Laboratory data

Q: What standard entropy has been measured for BaSiO3 (298 K)?
A: 24.2 cal/(mol K).

Q: What standard entropy has been measured for Al2Si2O7 (298 K)?
A: 32.612 cal/(mol K).

Task: give the experimental result for RbI3 (298 K).
Answer: standard entropy 53.9 cal/(mol K)

Task: give the experimental result for UO2(NO3)2(H2O)6 (298 K).
Answer: standard entropy 120.85 cal/(mol K)

Q: What standard entropy has been measured for NbC0.5 (β-Nb2C, excludes randomization entropy of carbon vacancies, 298.15 K)?
A: 7.66 cal/(mol K).

Task: give the experimental result for Ca2SiO4 (γ, 298 K).
Answer: standard entropy 28.87 cal/(mol K)

Task: give the experimental result for SeO2 (298 K).
Answer: standard entropy 15.94 cal/(mol K)

Task: give the experimental result for MgOHCl (298 K).
Answer: standard entropy 19.8 cal/(mol K)

Task: give the experimental result for VI3 (R-3, BiI3 type, 298 K).
Answer: standard entropy 48.5 cal/(mol K)

Task: give the experimental result for LiAlSiO4 (eucryptite, 298 K).
Answer: standard entropy 24.7 cal/(mol K)

Q: What standard entropy has been measured for CoSb (P63/mmc, NiAs type, 298 K)?
A: 16.9 cal/(mol K).

Task: give the experimental result for FeS (troilite).
Answer: standard entropy 14.41 cal/(mol K)

Task: give the experimental result for CdTe (300 K).
Answer: standard entropy 23 cal/(mol K)

Q: What standard entropy has been measured for CaSO4(H2O)2 (C2/c, gypsum, 298.15 K)?
A: 46.36 cal/(mol K).

Task: give the experimental result for B2O3 (amorphous, 298 K).
Answer: standard entropy 18.739 cal/(mol K)

Task: give the experimental result for Mg2Al4Si5O18 (cordierite, 298 K).
Answer: standard entropy 97.3 cal/(mol K)